Measured properties

In the laboratory, Y (heat of sublimation to monatomic gas at 298 K, 298 K) shows a cohesive energy of 100.8 kcal/mol. According to lab measurements, Ni (sublimation enthalpy at 298 K, 298 K) has a cohesive energy of 101.3 kcal/mol. In the laboratory, Mn (standard enthalpy of atomization at 298 K, 298 K) shows a cohesive energy of 68.34 kcal/mol. According to lab measurements, Be(OH)2 (atomization enthalpy at 298.15 K, 298.15 K) has a cohesive energy of 517.98 kcal/mol. According to lab measurements, Fe (enthalpy of atomization) has a cohesive energy of 99.7 kcal/mol. In the laboratory, Ni (enthalpy of formation of gaseous atoms at 298 K, 298 K) shows a cohesive energy of 102.8 kcal/mol. According to lab measurements, Y (heat of sublimation) has a cohesive energy of 98 kcal/mol. According to lab measurements, Zn (P63/mmc, hcp) has a cohesive energy of 32 kcal/mol. According to lab measurements, Cd (heat of sublimation) has a cohesive energy of 25.8 kcal/mol. In the laboratory, Ca (enthalpy of formation of gaseous atoms, 298 K) shows a cohesive energy of 42.2 kcal/mol. According to lab measurements, Ca (enthalpy of atomisation at 298 K, 298.15 K) has a cohesive energy of 42.5 kcal/mol. According to lab measurements, Hg (solid, heat of sublimation at 0 K, 0 K) has a cohesive energy of 15.5 kcal/mol. In the laboratory, Re (atomisation enthalpy at 298 K, 298 K) shows a cohesive energy of 189 kcal/mol. In the laboratory, TlCl3 (298 K) shows a cohesive energy of 209 kcal/mol. In the laboratory, ZnF2 (atomization enthalpy, 298 K) shows a cohesive energy of 244.8 kcal/mol. In the laboratory, Na (at 0 K) shows a cohesive energy of 25.9 kcal/mol.